Reported measurements

## LaB6 (ceramic, Richardson work function)
Experimental results
work function: 2.4 eV

## Nb (apparent Richardson value, uncorrected for temperature dependence)
Experimental results
work function: 4 eV